Task: give the experimental result for In2Se3 (α).
Answer: unit cell a = 4.03 Å, c = 19.24 Å

Task: give the experimental result for TlBa2CuO5 (Tl1201, oxygen-deficient).
Answer: unit cell a = 3.822 Å

Q: What unit cell has been measured for NiCrF6 (R-3c, VF3 type)?
A: c = 13.26 Å.

Q: What unit cell has been measured for Rh (Fm-3m, fcc)?
A: a = 3.805 Å.

Q: What unit cell has been measured for TiO2 (P42/mnm, rutile, 298 K)?
A: a = 4.594 Å, c = 2.958 Å.

Q: What unit cell has been measured for PrNi5 (P6/mmm, D2d)?
A: a = 4.94 Å, c = 3.97 Å.

Task: give the experimental result for TbN (Fm-3m, NaCl type).
Answer: unit cell a = 4.934 Å

Task: give the experimental result for MgCd3 (P63/mmc, D0_19).
Answer: unit cell a = 6.2 Å, c = 5.1 Å